Laboratory data

[measured] Au (fcc): vacancy formation energy = 92 kJ/mol
[measured] Pb (for Pb): vacancy formation energy = 56 kJ/mol